ZnO (powder, assigned to this phase in a multiphase sol-gel powder, DR UV-vis) | experimental | optical gap 3.23 eV